Measured properties

According to lab measurements, AlNbCr (P63/mmc, solidus, approximate) has a melting point of 1580 °C. According to lab measurements, Ca2SiO4 (α, hexagonal) has a melting point of 2130 °C. In the laboratory, B2S3 shows a melting point of 563 °C. In the laboratory, GaBr3 shows a melting point of 123 °C. According to lab measurements, SnCl2 has a melting point of 246 °C. According to lab measurements, WSi2 has a melting point of 2165 °C. In the laboratory, Ni (approximate, 99% purity) shows a melting point of 1450 °C. In the laboratory, N4S4F4 shows a melting point of 153 °C. In the laboratory, AuF5 shows a melting point of 75 °C. According to lab measurements, NpCl3 has a melting point of 800 °C. According to lab measurements, GeSnS3 (incongruent) has a melting point of 613 °C. In the laboratory, WC (film, hexagonal) shows a melting point of 2730 °C. According to lab measurements, RhF5 has a melting point of 96 °C. According to lab measurements, SmAlO3 has a melting point of 1982 °C. In the laboratory, BeBr2 shows a melting point of 509 °C. In the laboratory, CsO2 shows a melting point of 560 °C. According to lab measurements, Ba0.4Sr0.6Nb2O6 (approximate) has a melting point of 1480 °C. According to lab measurements, NaPO3 has a melting point of 619 °C. In the laboratory, Al2TiO5 (tielite (pseudobrookite type)) shows a melting point of 1860 °C. In the laboratory, In shows a melting point of 156 °C. In the laboratory, Li (β) shows a melting point of 180.5 °C. In the laboratory, Ag8SiS6 shows a melting point of 970 °C. According to lab measurements, Na2MoO4 has a melting point of 690 °C. In the laboratory, (HCl)2Cl2 (solid, 2:1 HCl-Cl2 molecular compound) shows a melting point of -121 °C. According to lab measurements, BaPbO3 (incongruent, in air, approximate) has a melting point of 1080 °C. According to lab measurements, S (cyclododecasulfur S12 (orthorhombic)) has a melting point of 148 °C. According to lab measurements, KIBr2 (orthorhombic) has a melting point of 60 °C. According to lab measurements, Sr2B2O5 has a melting point of 1177 °C. In the laboratory, TiN (some evidence of decomposition) shows a melting point of 2950 °C. In the laboratory, PuC (incongruent (peritectic)) shows a melting point of 1660 °C. In the laboratory, BeCl2 (reported values disagree) shows a melting point of 405 °C. In the laboratory, FeAl2O4 (hercynite (spinel)) shows a melting point of 1780 °C.